Reported measurements

formula	melting point (measured) [°C]
BaZnSnSe4 (orthorhombic, congruent)	762
Gd2S3 (cubic)	1880
Nb2C (incongruent (peritectic))	3080
Zn(NO3)2(H2O)4 (congruent, salt hydrate)	45
V0.57C0.43 (congruent)	2650
NaCu(CN)2	398
Pr2(BrO3)6(H2O)18 (hexagonal)	56
Sc2O3	2480